| compound | Curie temperature [K], lab-measured |
|---|---|
| Ni50.0Mn36.5Sn13.5 (polycrystal, austenite, ribbon annealed at 1073 K, austenite phase, slightly Mn-richer) | 306 |
| La0.7Ca0.3MnO3 (approximate, stoichiometric sample) | 250 |
| ErAl2 (polycrystal, Laves phase, zero field) | 12 |
| NiCr0.7Fe1.3O4 (ceramic, nanocrystalline) | 697 |
| Mn0.98V0.02CoGe (polycrystal, first-order magnetostructural FM/PM transition, approximate, at 0.1 T, with thermal hysteresis) | 298 |
| Co (bulk value, macroscopic precipitates) | 1382 |
| Ni50.6Mn28.1Ga21.3 | 370 |
| Fe70Ni20Zr10 (amorphous) | 455 |
| Gd0.9Tb0.1 | 286 |
| Th0.14U0.86Co2Ge2 (I4/mmm, polycrystal, ThCr2Si2 type, Co moments order, below antiferromagnetic ordering of U moments) | 60 |
| Np2C3 (I-43d, Pu2C3 type) | 109 |
| NiFeVO4 (spinel) | 610 |
| Co3Pt (Pm-3m, L1_2) | 1190 |
| Gd (P63/mmc, hcp) | 289 |
| LuCo4B (P6/mmm, CeCo4B type) | 396 |
| Fe0.013Pd0.987 (approximate) | 55 |
| Yb2Fe14B (P42/mnm) | 527 |
| DyAl2 (Fd-3m, C15) | 62 |
| TmFe2H4.3 (powder) | 270 |
| Co2SnTi | 358 |
| Co (approximate) | 1390 |
| Cu0.5Fe0.5Cr2S4 (Fd-3m, polycrystal, spinel, measured at 5 kOe) | 340 |
| CsNi(Cr(CN)6)(H2O)2 | 90 |
| EuO (Fm-3m, NaCl type) | 69.5 |
| YFe0.8Ni0.2O2.8F0.2 | 625 |
| Ni2MnIn (Fm-3m, L2_1, approximate, at 500 Oe) | 320 |
| Gd4Bi3 (I-43d, anti-Th3P4 type) | 332 |
| GdNi (crystalline) | 81 |
| LaCo4Cu | 690 |
| Nd2Fe13Co4 (R-3m, polycrystal, Th2Zn17 type) | 620 |
| La0.7Ca0.15Sr0.15MnO3 | 338 |
| Ba4Zn2Fe36O60 (U-type hexaferrite) | 673 |